composition & method & saturation magnetostriction [10⁻⁶] \\
\hline
Co (298 K) & experiment & -55 \\
Fe0.982Sn0.018 (along [111], 293 K) & experiment & -14 \\
Fe0.764Al0.236 & experiment & 40 \\
Fe4N (Pm-3m, γ', approximate) & experiment & -100 \\
La0.2Lu1.6Sm0.6Ca0.6Ge0.6Fe4.4O12 (Ia-3d, film, garnet, along [111]) & experiment & -2.65 \\
Fe2.4Ti0.6O4 (polycrystal, titanomagnetite) & experiment & 114 \\
Fe52Co10Nb8B30 (amorphous) & experiment & 7.4 \\
Fe80B20 (amorphous, 4.2 K) & experiment & 48 \\
Sm3Fe5O12 (Ia-3d, garnet, along [111], 78 K) & experiment & -183 \\
Fe78Si10B12 (amorphous) & experiment & 35 \\
CoFe2O4 (polycrystal, approximate value, 298 K) & experiment & -200 \\
Fe3O4 (ceramic, magnetite, pressed powder annealed at 900 C) & experiment & 32 \\
Er3Fe5O12 (Ia-3d, garnet, along [111], 196 K) & experiment & -8.8 \\
Fe75Si5P13C7 (amorphous, melt-quenched ribbon, 298 K) & experiment & 27 \\
FeCo (atomically ordered, along [100]) & experiment & 140 \\
Co0.689Fe0.311 (polycrystal, in a field of 112 kA/m) & experiment & 130 \\
Y3Fe5O12 (garnet, along [100], 77 K) & experiment & -0.7 \\
Fe0.844V0.156 (along [111], 298 K) & experiment & -10 \\
Ni (along [111], 298 K) & experiment & -24 \\
Fe72Cr8P13C7 (amorphous, melt-quenched ribbon, 298 K) & experiment & 10 \\
Fe0.737Al0.263 (polycrystal, untextured, slowly cooled from 750 C, 298 K) & experiment & 30.1 \\
MnBi (P63/mmc, NiAs type, approximate, along c) & experiment & 500 \\
FeCo (Pm-3m, CsCl type, ordered, approximate, along [111], 298 K) & experiment & 40 \\
Bi0.5Ca2.5Fe3.75V1.25O12 (garnet, along [111], 77 K) & experiment & -2.5 \\